Values from experiment

Task: give the experimental result for PbS (Fm-3m, NaCl type, diffraction, 298 K).
Answer: Debye temperature 143 K